Measured properties

Task: give the experimental result for As2S2 (realgar, lithium light, middle principal value, 298 K).
Answer: refractive index 2.59

Task: give the experimental result for KMg3(AlSi3O10)(OH)2 (C2/m, at 589 nm, phlogopite, middle principal value).
Answer: refractive index 1.6

Task: give the experimental result for Na4SnS4(H2O)18 (at 589 nm, greatest principal value).
Answer: refractive index 1.663

Task: give the experimental result for ZrSiO4 (at 589 nm, zircon, high (crystalline) zircon, greatest principal value).
Answer: refractive index 1.984

Task: give the experimental result for Ge (at 413.3 nm).
Answer: refractive index 4.082

Q: What refractive index has been measured for B(OH)3 (at 589 nm, sassolite, triclinic, least principal value)?
A: 1.337.

Q: What refractive index has been measured for CaMn6Si3O16(H2O)7 (at 589 nm, bostwickite, least principal value)?
A: 1.775.

Q: What refractive index has been measured for BeAl2O4 (at 589 nm, chrysoberyl, greatest principal value)?
A: 1.755.

Q: What refractive index has been measured for KAl2BSi3O10(OH)2 (at 589 nm, boromuscovite, natural, mixed 1M and 2M1 polytypes, greatest principal value)?
A: 1.593.

Q: What refractive index has been measured for SiO2 (at 600 nm, quartz, 298 K)?
A: 1.54.

Task: give the experimental result for PbSe (at 1240 nm).
Answer: refractive index 4.65

Task: give the experimental result for Te (trigonal, approximate, over 4 to 8 um, along c).
Answer: refractive index 6.25

Q: What refractive index has been measured for LiBr (at 589 nm, 298 K)?
A: 1.784.

Q: What refractive index has been measured for SiO2 (at 100000 nm, α-quartz, along c)?
A: 2.176.

Q: What refractive index has been measured for FeSiO3 (at 589 nm, orthoferrosilite (orthorhombic), least principal value)?
A: 1.768.

Q: What refractive index has been measured for NaHSO4 (P-1, at 589 nm, triclinic, least principal value)?
A: 1.43.